Reported measurements

BaTiO3 (at 3 GHz) by measurement -> static permittivity 1200
RbH2AsO4 (paraelectric, point group -42m, unclamped (constant stress), along c) by measurement -> static permittivity 27
TiO2 (polycrystal, at 1 MHz, 298 K) by measurement -> static permittivity 96
BaTiO3 (ceramic, polarized, from industrial-grade raw materials) by measurement -> static permittivity 1200
Zn2Te3O8 (ceramic, monoclinic, microwave frequency) by measurement -> static permittivity 16
SiO (film, at 1-1000 kHz, evaporated) by measurement -> static permittivity 6
Se (amorphous) by measurement -> static permittivity 6.4
Pb0.92Ca0.08Zr0.53Ti0.47O3 (ceramic, poled, constant stress (eps33T), along poling axis) by measurement -> static permittivity 888
CaSO4(H2O)2 (gypsum, smallest value in the (010) plane) by measurement -> static permittivity 5
Ba3(Zr0.09Ni0.125Zn0.845Ta1.94)O9 (ceramic, perovskite, microwave frequency) by measurement -> static permittivity 29
Ba4.5Sm8.1La0.9Ti18O54 (ceramic, at about 3 GHz, 298 K) by measurement -> static permittivity 82
SiO2 (quartz, at 33 MHz, in the basal plane) by measurement -> static permittivity 4.3
BeO (ceramic, sintered substrate) by measurement -> static permittivity 7
LiIO3 (α, neither constant stress nor constant strain, in the basal plane, 273 K) by measurement -> static permittivity 8.2
Ba0.917Ca0.083TiO3 (ceramic, poled, free (constant stress), perpendicular to poling axis, in the basal plane, 298 K) by measurement -> static permittivity 1300
EuSe by measurement -> static permittivity 9.4